[experimental] CsHF2 (298.15 K): formation enthalpy = -903.9 kJ/mol
[experimental] Mg3Bi2 (298 K): formation enthalpy = -155 kJ/mol
[experimental] TiO2 (I41/amd, anatase, 298.15 K): formation enthalpy = -938.7 kJ/mol
[experimental] Ta2Si (298 K): formation enthalpy = -127 kJ/mol
[experimental] Ni3Sn (LT, 293 K): formation enthalpy = -91.9 kJ/mol
[experimental] Cr2N (298 K): formation enthalpy = -125.52 kJ/mol
[experimental] PI3 (298 K): formation enthalpy = -45.2 kJ/mol
[experimental] Ta2Si (298 K): formation enthalpy = -126 kJ/mol
[experimental] LaNi4Mn (298 K): formation enthalpy = -133.9 kJ/mol
[experimental] P4O10 (phosphorus reference state is red, 298 K): formation enthalpy = -2940 kJ/mol
[experimental] C (Fd-3m, diamond, 298 K): formation enthalpy = 1.895 kJ/mol
[experimental] FeSi (cubic, 298 K): formation enthalpy = -79.5 kJ/mol